{"formula": "C (monolayer, graphene, exfoliated single layer supported on amorphous SiO2, in the basal plane)", "source": "lab-measured", "thermal conductivity [W/(m K)]": 600}
{"formula": "Mo (773 K)", "source": "lab-measured", "thermal conductivity [W/(m K)]": 107}
{"formula": "KBi6.33S10 (polycrystal, cosalite type, approximate, total)", "source": "lab-measured", "thermal conductivity [W/(m K)]": 1.3}
{"formula": "Al2O3 (sapphire, 850 K)", "source": "lab-measured", "thermal conductivity [W/(m K)]": 13}
{"formula": "Cr (polycrystal, 80 K)", "source": "lab-measured", "thermal conductivity [W/(m K)]": 180}
{"formula": "ZrO2 (film, effective value, 40 um film on Si, includes interface resistance, 298 K)", "source": "lab-measured", "thermal conductivity [W/(m K)]": 0.33}
{"formula": "Al2O3 (ceramic, 99% pure, average of commercial products, 298 K)", "source": "lab-measured", "thermal conductivity [W/(m K)]": 25}
{"formula": "Al2TiO5 (ceramic)", "source": "lab-measured", "thermal conductivity [W/(m K)]": 1.2}
{"formula": "Si (diamond, 373 K)", "source": "lab-measured", "thermal conductivity [W/(m K)]": 105}
{"formula": "ZnSnAs2 (I-42d, chalcopyrite, 300 K)", "source": "lab-measured", "thermal conductivity [W/(m K)]": 15}
{"formula": "Si3N4 (β, individual grain in sintered ceramic, along a)", "source": "lab-measured", "thermal conductivity [W/(m K)]": 69}
{"formula": "Bi (purest, 83 K)", "source": "lab-measured", "thermal conductivity [W/(m K)]": 25}
{"formula": "PbS (lattice part, natural undoped sample, 300 K)", "source": "lab-measured", "thermal conductivity [W/(m K)]": 2.5}
{"formula": "CaYAlO4 (undoped, along a)", "source": "lab-measured", "thermal conductivity [W/(m K)]": 3.7}
{"formula": "NiO (ceramic, corrected to zero porosity, 673 K)", "source": "lab-measured", "thermal conductivity [W/(m K)]": 7.2}
{"formula": "C (polycrystal, pyrolytic graphite, parallel to deposition surface, in the basal plane, 303 K)", "source": "lab-measured", "thermal conductivity [W/(m K)]": 407}
{"formula": "Mn (highest-purity specimen, 100 K)", "source": "lab-measured", "thermal conductivity [W/(m K)]": 6}
{"formula": "Au0.504Ag0.496 (approximate, composition converted from wt%, 273 K)", "source": "lab-measured", "thermal conductivity [W/(m K)]": 61}
{"formula": "Li (373 K)", "source": "lab-measured", "thermal conductivity [W/(m K)]": 80}
{"formula": "Li (77 K)", "source": "lab-measured", "thermal conductivity [W/(m K)]": 152}
{"formula": "CeFe4P12 (Im-3, polycrystal, 1.4e+19 carriers per cm³, filled skutterudite, total, p-type, hot-pressed, 99% dense, 300 K)", "source": "lab-measured", "thermal conductivity [W/(m K)]": 14}
{"formula": "Sb (film)", "source": "lab-measured", "thermal conductivity [W/(m K)]": 13}
{"formula": "Ge (1e+14 carriers per cm³, Cu-doped, 77 K)", "source": "lab-measured", "thermal conductivity [W/(m K)]": 300}
{"formula": "Sn24P19.3I4Br4 (Pm-3n, type-I clathrate, 300 K)", "source": "lab-measured", "thermal conductivity [W/(m K)]": 0.5}
{"formula": "Cu (electrolytic tough pitch copper C11000, 298 K)", "source": "lab-measured", "thermal conductivity [W/(m K)]": 388}
{"formula": "SiO2 (amorphous, vitreous, typical value, 773 K)", "source": "lab-measured", "thermal conductivity [W/(m K)]": 2.1}
{"formula": "Cu (873 K)", "source": "lab-measured", "thermal conductivity [W/(m K)]": 353}
{"formula": "Si3N4 (ceramic, β, hot-pressed without additives, over 98% dense, 500 K)", "source": "lab-measured", "thermal conductivity [W/(m K)]": 26}
{"formula": "Pt0.899Ir0.101 (approximate value, 373 K)", "source": "lab-measured", "thermal conductivity [W/(m K)]": 31}
{"formula": "Al (approximate, at unspecified elevated temperature)", "source": "lab-measured", "thermal conductivity [W/(m K)]": 249}
{"formula": "Al2O3 (ceramic, 99.5% Al2O3, 573 K)", "source": "lab-measured", "thermal conductivity [W/(m K)]": 16}
{"formula": "Mo (600 K)", "source": "lab-measured", "thermal conductivity [W/(m K)]": 126}